Experiment gives KF an electronic permittivity of 1.83.
Experiments find that RbF (Fm-3m, NaCl structure, 290 K) has an electronic permittivity of 1.93.
Experiment gives AgBr an electronic permittivity of 4.68.
Experiments find that VO2 (monoclinic, semiconducting phase, below the metal-semiconductor transition, along perpendicular to a) has an electronic permittivity of 10.
Experiment gives PbTe (5e+17 carriers per cm³, p-type, 300 K) an electronic permittivity of 33.4.
Experiments find that AgCl (Fm-3m, rocksalt) has an electronic permittivity of 4.2.
Experiment gives NaF (Fm-3m, rocksalt, long-wavelength electronic) an electronic permittivity of 1.74.
Experiment gives BaO (Fm-3m, rock-salt) an electronic permittivity of 3.8.
Experiments find that InN (film) has an electronic permittivity of 5.8.
Experiment gives ZnO (P63mc, 2H) an electronic permittivity of 3.72.
Experiment gives In2O3 (film, doped with 1 at% Eu, sprayed film) an electronic permittivity of 3.876.
Experiments find that CsF has an electronic permittivity of 2.2.
Experiments find that KCl0.78Br0.22 has an electronic permittivity of 2.28.
Experiment gives CuCl (γ) an electronic permittivity of 3.6.
Experiment gives RbBr (4 K) an electronic permittivity of 2.34.
Experiments find that HfS2 (in the basal plane) has an electronic permittivity of 6.2.